Experimental results

compound & method & reflectance [%] \\
\hline
Fe2O3 (at 1000 nm, haematite) & experiment & 21 \\
W (at 589 nm, derived from measured n and k) & experiment & 54 \\
Si (at 1250 nm) & experiment & 33 \\
Tl4Hg3Sb2As8S20 (at 640 nm, vrbaite, R2, higher of two polarised reflectances) & experiment & 29 \\
MgO (at 589 nm, periclase) & experiment & 7.2 \\
NiTeSe (at 470 nm, kitkaite, along c) & experiment & 52 \\
Cu5FeS4 (at 650 nm, bornite) & experiment & 26 \\
As2S3 (orpiment, rounded value) & experiment & 25 \\
As (R-3m, at 400 nm, native arsenic, A7 rhombohedral, R1, lower of two polarised values) & experiment & 54 \\
Co0.54Al0.46 (Pm-3m, at 590 nm, CsCl structure, polished and annealed, hemispherical collection, 298 K) & experiment & 48 \\
MoS2 (at 1000 nm, molybdenite, in air, unpolarised, mean over grains of varied orientation in polished ore) & experiment & 26 \\
Ag (at 488 nm) & experiment & 94 \\
Tl2Cu3FeSe4 (at 640 nm, bukovite, R1, lower of two polarisations) & experiment & 24 \\
Au (at 541 nm) & experiment & 72 \\
Pt (at 200 nm) & experiment & 39 \\
Pb22Sb26S61 (at 589 nm, launayite, R1, polished section) & experiment & 43 \\
Al (at 550 nm, polished, fresh surface) & experiment & 92 \\
MnO (Fm-3m, at 470 nm, halite structure) & experiment & 15 \\
Cu (film, at 8000 nm, evaporated) & experiment & 99 \\
Al (at 2480 nm) & experiment & 98 \\
KBr (at 94000 nm, residual-ray band) & experiment & 56 \\
Cu6SnWS8 (at 540 nm, kiddcreekite) & experiment & 22 \\
Al2O3 (R-3c, at 589.3 nm, corundum) & experiment & 7.6 \\
Pb13CuSb7S24 (Pmn21, at 400 nm, R2 of bireflectance pair, polished section) & experiment & 44 \\
CaSO4(H2O)2 (at 33000 nm, gypsum, residual-ray band) & experiment & 18 \\
Pd5Sb2 (at 460 nm, stibiopalladinite, hexagonal, polished section, in air) & experiment & 48 \\
Sb2S3 (at 10000 nm, stibnite) & experiment & 38 \\
Ag (film, at 320 nm, approximate, near minimum) & experiment & 4 \\
Ag (film, at 400 nm, freshly evaporated) & experiment & 95 \\
InP (F-43m, at 206.6 nm, zincblende, calculated from measured n and k) & experiment & 46 \\
Ge (at 50000 nm) & experiment & 36 \\
NiAs (at 640 nm, nickeline, R1, polarised minimum) & experiment & 60 \\